## Fe (Im-3m, α, interstitial diffusion, for H)
Measured results
activation energy of diffusion: 10 kJ/mol

## Cu (fcc, for Al)
Measured results
activation energy of diffusion: 166 kJ/mol

## Mg2SiO4 (forsterite, for Fe, along c, 1173 to 1473 K)
Measured results
activation energy of diffusion: 246 kJ/mol

## Ni (for Ni, 1173 to 1473 K)
Measured results
activation energy of diffusion: 289.7 kJ/mol

## Li (second of two exponential terms, 6Li tracer, for Li, 220 to 454 K)
Measured results
activation energy of diffusion: 76.2 kJ/mol

## Nb (bcc, monovacancy term of two-exponential fit, for Nb)
Measured results
activation energy of diffusion: 349 kJ/mol

## Fe (α, interstitial, for C)
Measured results
activation energy of diffusion: 75 kJ/mol

## Fe73Al27 (Pm-3m, B2, for Mn)
Measured results
activation energy of diffusion: 234 kJ/mol

## Ag0.9979Pb0.0021 (for Ag, 973 to 1073 K)
Measured results
activation energy of diffusion: 178 kJ/mol

## Ni0.92W0.08 (chemical interdiffusion, for W, 1273 to 1589 K)
Measured results
activation energy of diffusion: 305.6 kJ/mol

## Mo (for Fe, 1273 to 1623 K)
Measured results
activation energy of diffusion: 346.2 kJ/mol

## La (γ (bcc), for La)
Measured results
activation energy of diffusion: 125.2 kJ/mol